Experimental results

Measurements on Mn0.75Cu0.25 (γ (tetragonal, fct), 4.2 K) yield a unit cell of a = 3.75 Å, c = 3.68 Å.